Experimental results

[experimental] Na2HgSn2Se6 (tetragonal): unit cell = a = 7.86 Å, c = 20.21 Å
[experimental] CaSrFeReO6 (monoclinic double perovskite): unit cell = a = 5.51 Å, b = 5.49 Å, c = 7.79 Å
[experimental] Eu(OH)2Cl (1s monoclinic): unit cell = b = 3.79 Å
[experimental] SiO2 (high cristobalite, 563 K): unit cell = a = 7.16 Å
[experimental] Mg24Tb5 (I-43m, αMn type): unit cell = a = 11.28 Å
[experimental] NH4Fe0.53V0.47BP2O8(OH) (monoclinic): unit cell = a = 9.4 Å, b = 8.32 Å, c = 9.71 Å
[experimental] ScAs (Fm-3m, NaCl type): unit cell = a = 5.46 Å
[experimental] CuAl0.5Cr0.5S2 (I-42d, chalcopyrite): unit cell = a = 5.31 Å, c = 10.39 Å
[experimental] WN: unit cell = a = 2.89 Å
[experimental] K6Mo7O24(H2O)4 (monoclinic): unit cell = a = 8.15 Å, b = 35.68 Å, c = 10.3 Å
[experimental] NH4Cd(NO2)3 (Pm-3m, perovskite): unit cell = a = 5.36 Å
[experimental] YbEr2Se4 (β, Yb3S4 type): unit cell = a = 13.1 Å, b = 13.5 Å, c = 4 Å